Reported measurements

- MnO (873 K): Vickers hardness (experimental) 60 kgf/mm²